NH4CN (298 K) was studied experimentally, and its formation enthalpy equals 0 eV/atom.